Measured properties

As measured, LiTaO3 (constant field, dependent constant (c11-c12)/2) is found to have an elastic constant C66 of 98 GPa.
SbSI (paraelectric (phase I), constant electric displacement, 295 K) was studied experimentally, and its elastic constant C66 equals 6 GPa.
As measured, NaNO2 (orthorhombic) is found to have an elastic constant C66 of 5 GPa.
U (α, 293 K) was studied experimentally, and its elastic constant C66 equals 74 GPa.
MgF2 was studied experimentally, and its elastic constant C66 equals 96 GPa.
Bi2Te3 (R-3m, 300 K) was studied experimentally, and its elastic constant C66 equals 23.35 GPa.
Al2SiO4F2 (topaz) was studied experimentally, and its elastic constant C66 equals 131 GPa.
As measured, Mg1.8Fe0.2SiO4 (olivine, 1500 K) is found to have an elastic constant C66 of 59.52 GPa.
As measured, Mg (P63/mmc, hcp, 240 K) is found to have an elastic constant C66 of 17.38 GPa.
BaSO4 (baryte) was studied experimentally, and its elastic constant C66 equals 26.9 GPa.
As measured, GaN (P63mc, α, wurtzite, obtained as (C11-C12)/2, 300 K) is found to have an elastic constant C66 of 116 GPa.
As measured, NH4LiSO4 (II, 295.15 K) is found to have an elastic constant C66 of 15.86 GPa.